| composition | Curie temperature [K], experimental |
|---|---|
| MnP (B31 type, paramagnetic to ferromagnetic; double-helical order below 50 K) | 291 |
| PrPt2 (Fd-3m, powder, MgCu2 type) | 7.8 |
| Nd0.5Sr0.5MnO3 (perovskite, approximate; antiferromagnetic charge-ordered at lower temperature) | 255 |
| Mn0.6Zn0.4Fe2O4 | 414 |
| Pt0.95Co0.05 | 96 |
| Y3Fe5O12 | 559 |
| Ho | 17.5 |
| Co1.8Mn1.2O4 | 191 |
| UNi0.8Fe0.2AlH2 (P-62m, powder, ZrNiAl type, H content approximate; partly decomposed sample) | 98 |
| CoS2 | 122 |
| MnSi (P213, B20, helical order, weak itinerant ferromagnet) | 29 |
| Pt0.9955Fe0.0045 | 3.3 |
| Ni0.8Zn0.2Fe2O4 (Fd-3m, spinel) | 761 |
| Ni95.6Co0.8W3.35 (polycrystal) | 437 |
| Ni50Mn20Co5Ga25 (austenite) | 395 |
| NdS1.40 (1e+21 carriers per cm³) | 22.5 |
| Cr0.18Co0.82S2 | 300 |
| La0.75Ca0.25MnO3 (perovskite) | 240 |
| U2Ga3 (U2Ga3 type) | 23 |
| Sc2CoIr5B2 (approximate) | 135 |
| CuCr2Te4 | 365 |
| Sm2Co17N3 | 783 |
| YFe3 | 549 |
| Fe3B (orthorhombic, crystallized from Fe80B20 glass) | 793 |
| Ni (crystalline) | 630 |
| Tm3Fe5O12 (garnet, crystalline, approximate) | 560 |
| Gd | 293.2 |
| Pr0.65Sr0.3Ca0.05MnO3 (Pnma, polycrystal, orthorhombic perovskite) | 261 |
| CeS1.457 (I-43d, Th3P4 type, broad maximum) | 3 |
| Fe0.902S | 530 |
| Ni | 635 |
| (Pd0.995Ag0.005)0.99Fe0.01 (polycrystal) | 34.6 |